Researchers measured Fe3O4 (magnetite, tetrahedral site, Fe3+, for Fe, 290 K) and found that its hyperfine field is 491 kOe. When Pd1.75MnSb (low-field pattern of two-pattern fit, area fraction 0.42, for Sb, 100 K) is measured, the hyperfine field is 367 kOe.